Laboratory data

Researchers measured Mn (mean over temperature range, 293 to 373 K) and found that its heat capacity is 28 J/(mol K).
Researchers measured Al2O3 (ceramic) and found that its heat capacity is 81 J/(mol K).
When MgB4 (298 K) is measured, the heat capacity is 70 J/(mol K).
When ReSi2 (298.15 K) is measured, the heat capacity is 65 J/(mol K).
Researchers measured La (hexagonal) and found that its heat capacity is 27 J/(mol K).
When ZrCl3 (P-3m1, trigonal, 298 K) is measured, the heat capacity is 96 J/(mol K).
When Cr2O3 (R-3c, trigonal, 298 K) is measured, the heat capacity is 120 J/(mol K).
Researchers measured Zn (273 K) and found that its heat capacity is 25 J/(mol K).
Researchers measured CrF2 and found that its heat capacity is 65 J/(mol K).
When W (Im-3m, bcc, mean over 0-100 C, 273 to 373 K) is measured, the heat capacity is 26 J/(mol K).
When Pd (298.15 K) is measured, the heat capacity is 26 J/(mol K).
Researchers measured SiO2 (low quartz, 298.15 K) and found that its heat capacity is 45 J/(mol K).